Values from experiment

compound, source, density [g/cm³]
"SrCuO2 (Cmcm, X-ray density)", experimental, 5.32
KAl3(SO4)2(OH)6 (alunite), experimental, 2.6
SnO2 (cassiterite), experimental, 7.03
"FeAl2O4 (cubic, theoretical density)", experimental, 4.35
Mo2B (X-ray density from lattice constants), experimental, 9.31
"MnO2 (pyrolusite, specific gravity of mineral)", experimental, 4.75
Ni (initial density of shock-test sample), experimental, 8.874
"(NH4)2CrO4 (monoclinic, 285 K)", experimental, 1.91